[lab-measured] PbS (probably slightly Pb-rich): melting point = 1115 °C